HgTe (F-43m, coloradoite, given as specific gravity of mineral) was studied experimentally, and its density equals 8.09 g/cm³.
As measured, Ag3Mn2Pb4Sb7As4S24 (P21/c, oyonite, X-ray density, ideal formula) is found to have a density of 5.275 g/cm³.
As measured, In(OH)3 (dzhalindite) is found to have a density of 4.34 g/cm³.
As measured, PuTe (Fm-3m, NaCl type) is found to have a density of 10.33 g/cm³.
Sn (initial density of shock-compression sample) was studied experimentally, and its density equals 7.28 g/cm³.
As measured, Pd2Si (C22, hexagonal) is found to have a density of 9.59 g/cm³.
As measured, Np (γ, 873 K) is found to have a density of 18.12 g/cm³.
As measured, U0.8Pu0.2O2 (298 K) is found to have a density of 11.07 g/cm³.
Cu5FeS4 (bornite, specific gravity) was studied experimentally, and its density equals 5.1 g/cm³.
As measured, CuCl2 (298 K) is found to have a density of 3.4 g/cm³.
K2UF6 (P-62m, β1, hexagonal) was studied experimentally, and its density equals 5.1 g/cm³.
Ar (Fm-3m, fcc) was studied experimentally, and its density equals 1.67 g/cm³.
BaCl2 was studied experimentally, and its density equals 3.7 g/cm³.
As measured, PbFCl (P4/nmm, matlockite, specific gravity of mineral, 298 K) is found to have a density of 7.12 g/cm³.
As measured, Zn (wrought, 298 K) is found to have a density of 7.19 g/cm³.
HgS (cinnabar, specific gravity, pure mineral) was studied experimentally, and its density equals 8.1 g/cm³.
As measured, NiAs (P63/mmc, niccolite) is found to have a density of 7.79 g/cm³.
OsS2 (cubic) was studied experimentally, and its density equals 9.47 g/cm³.
K2(UO2)2V2O8(H2O)2 (carnotite, listed as specific gravity) was studied experimentally, and its density equals 5 g/cm³.
AlB12 (whisker) was studied experimentally, and its density equals 2.6 g/cm³.
Cu (native copper, from specific gravity) was studied experimentally, and its density equals 8.9 g/cm³.
NaCa2Mg4AlSi6Al2O22(OH)2 (pargasite) was studied experimentally, and its density equals 3.1 g/cm³.
As measured, CaMoO4 (I41/a, powellite) is found to have a density of 4.246 g/cm³.
MgSiO3 (R-3, ilmenite) was studied experimentally, and its density equals 3.82 g/cm³.